## NaCl (Fm-3m, B1)
Experimental results
transition pressure: 30 GPa

## PbSe (Fm-3m, NaCl type, to CsCl type)
Experimental results
transition pressure: 16 GPa

## Xe (fcc, to complex hcp structure)
Experimental results
transition pressure: 17 GPa

## MgSiO3 (pyroxene, decomposes to beta-Mg2SiO4 plus stishovite, 1273 K)
Experimental results
transition pressure: 16 GPa